Reported measurements

[experimental] InP (F-43m, zincblende, direct, 4 K): band gap = 1.42 eV
[experimental] In0.52Al0.48As (film, lattice-matched to InP, includes calculated 6 meV exciton binding correction, photoluminescence and photoreflectance, 5 K): band gap = 1.54 eV
[experimental] In0.72Ga0.28As (film, undoped epilayer on InP): band gap = 0.55 eV
[experimental] GaN (F-43m, film, zincblende, optical transmission and reflection, 298 K): band gap = 3.21 eV
[experimental] C60 (threshold for separated electron-hole pair, photoemission and inverse photoemission): band gap = 2.6 eV
[experimental] CdGeAs2 (chalcopyrite, direct, lowest interband transition A): band gap = 0.57 eV
[experimental] HgI2 (beta, orthorhombic, phase stable above 130 C): band gap = 2.5 eV
[experimental] Cs2AgBiCl6 (cubic double perovskite, indirect): band gap = 2.77 eV
[experimental] KI (Fm-3m): band gap = 6.34 eV
[experimental] AlN: band gap = 6.03 eV
[experimental] SiC (P63mc, 4H, indirect; excitonic gap, free-exciton binding energy not added, photoluminescence, 2 to 4 K): band gap = 3.27 eV
[experimental] Al2O3 (amorphous, film, low-temperature oxide): band gap = 5.1 eV
[experimental] GaN (P63mc, wurtzite, direct, cathodoluminescence): band gap = 3.45 eV
[experimental] CdSe: band gap = 1.6 eV
[experimental] ZnO (P63mc, wurtzite): band gap = 3.35 eV
[experimental] B: band gap = 1.56 eV